ZrTe₅ is a narrow-gap material with a band gap of about 0.07 eV.

For ZrS, the band gap is zero.

The band gap of ZrNi₂Sn is 0 eV, as it is metallic.

Zr₂Ir is a metallic conductor, and has no band gap.